Laboratory data

formula	unit cell (experimental)
UAlCo (P-62m, Fe2P type)	c = 3.96 Å
Pb0.5Ca0.5Fe0.5Ta0.5O3 (ceramic, cubic perovskite)	a = 3.95 Å
Ca2AlMnO5 (brownmillerite)	a = 5.46 Å, b = 14.95 Å, c = 5.23 Å
HoB2C (P42/mbc, tetragonal)	a = 6.77 Å, c = 7.4 Å
Ca0.5FeBP2O8(H2O)3 (hexagonal)	a = 9.51 Å, c = 15.73 Å
PrMn2 (P63/mmc, MgZn2 type (C14))	a = 5.61 Å, c = 9.16 Å
Eu0.48Al2.703Si9.227O1.178N14.701 (trigonal)	a = 7.79 Å, c = 5.66 Å
Na2BeSi2O6 (chkalovite)	a = 21.1 Å, b = 21.1 Å, c = 6.87 Å